Laboratory data

C (powder, graphite, initial differential heat, atomically clean surface, largely irreversible adsorption, for isoprene (C5H8)) | measured | heat of adsorption 100 kJ/mol
ZnO ((0001) face, desorption energy, surface with high defect density, for CO2) | measured | heat of adsorption 43.6 kJ/mol
Fe ((111) face, initial heat, low coverage, for CO) | measured | heat of adsorption 91 kJ/mol
C (powder, graphite, isosteric, zero coverage, graphitized carbon black (Carbopack C), for C3H8) | measured | heat of adsorption 27.4 kJ/mol